Experimental results

ZnSiO3 (R-3, powder, ilmenite, X-ray density) by measurement -> density 5.253 g/cm³